{"formula": "Fe2CrSi", "source": "measured", "Curie temperature [K]": 630}
{"formula": "Ni45Mn31Ga19.2Co4.8 (approximate, nominal composition, typical of samples along a rod with varying Mn/Ga ratio)", "source": "measured", "Curie temperature [K]": 420}
{"formula": "UFe10Si2", "source": "measured", "Curie temperature [K]": 643}
{"formula": "Ca2FeMoO6 (P21/c)", "source": "measured", "Curie temperature [K]": 380}
{"formula": "YFeO3 (weak ferromagnet (canted antiferromagnet))", "source": "measured", "Curie temperature [K]": 643}
{"formula": "YCo5 (P6/mmm, CaCu5 type)", "source": "measured", "Curie temperature [K]": 903}
{"formula": "HoRh4B4 (tetragonal)", "source": "measured", "Curie temperature [K]": 6.8}
{"formula": "HoFe1.2Mn0.8 (Fd-3m, C15 (MgCu2 type))", "source": "measured", "Curie temperature [K]": 298}
{"formula": "CdCr2S4", "source": "measured", "Curie temperature [K]": 84}
{"formula": "BaFe12O19 (polycrystal, commercial hard magnet)", "source": "measured", "Curie temperature [K]": 742}
{"formula": "NdOs4Sb12 (Im-3, filled skutterudite)", "source": "measured", "Curie temperature [K]": 0.9}
{"formula": "Rh2CoSb (tetragonally distorted Heusler)", "source": "measured", "Curie temperature [K]": 450}
{"formula": "HoCu0.2Fe0.8O2.8F0.2", "source": "measured", "Curie temperature [K]": 640}
{"formula": "Fe0.888Zn0.112 (Im-3m, polycrystal, bcc)", "source": "measured", "Curie temperature [K]": 981.3}
{"formula": "Co2MnAl (B2/L2_1)", "source": "measured", "Curie temperature [K]": 693}
{"formula": "CrMn2O4 (tetragonal spinel)", "source": "measured", "Curie temperature [K]": 65}